Measured properties

| composition | unit cell, experimental |
|---|---|
| K2SiF6 (Fm-3m, K2PtCl6 type) | a = 8.17 Å |
| Cu(IO3)2 (α, 298 K) | a = 5.569 Å, b = 5.111 Å, c = 9.27 Å |
| MnO2 (P42/mnm, rutile type) | a = 4.41 Å, c = 2.88 Å |
| Sb2S2O (kermesite) | a = 11.66 Å, b = 8.24 Å, c = 11.19 Å |
| Li3Sb (β, cF16) | a = 6.57 Å |
| NiSi | a = 5.62 Å, b = 5.18 Å, c = 3.34 Å |
| Lu3C (Fe4N type) | a = 4.965 Å |
| LaNi5H6 (hexagonal) | a = 5.44 Å, c = 4.31 Å |
| CuCrTiS4 (Fd-3m, spinel) | a = 9.95 Å |
| Tl2Ba2CuO6.192 (powder, monoclinic F112/m, unique axis c, gamma = 90.189 deg; treated at 600 atm oxygen) | a = 5.438 Å, b = 5.504 Å, c = 23.156 Å |
| LaTaO4 (nM (monoclinic)) | a = 7.76 Å, b = 5.58 Å, c = 7.81 Å |
| Na4Al2Si6O17(H2O) (ussingite) | a = 7.256 Å, b = 8.72 Å, c = 7.15 Å |